Measured properties

Measurements on Na10Zn5Sn5S20(H2O)34 (triclinic, 203 K) yield a unit cell of a = 14.846 Å, b = 14.877 Å, c = 17.51 Å.

Measurements on Ca5(PO4)3F (P63/m, fluorapatite, 298 K) yield a unit cell of a = 9.369 Å, c = 6.884 Å.

By experiment, one obtains for GdTiO3 (powder, orthorhombic Pbnm, 298 K) a unit cell of a = 5.409 Å, b = 5.712 Å, c = 7.681 Å.

By experiment, one obtains for CoTh(NO3)6(H2O)8 a unit cell of a = 9.08 Å, b = 8.78 Å, c = 13.62 Å.

By experiment, one obtains for NH4FePO4(H2O) (orthorhombic) a unit cell of a = 5.66 Å, b = 4.827 Å, c = 8.819 Å.

Measurements on ZnO (P63mc, wurtzite, stress-free bulk) yield a unit cell of c = 5.205 Å.

Measurements on Lu3Ni7B2 (P63/mmc, 298 K) yield a unit cell of a = 5.015 Å, c = 14.18 Å.

Measurements on UO2F (powder, monoclinic subcell, true a is doubled) yield a unit cell of a = 4.11 Å.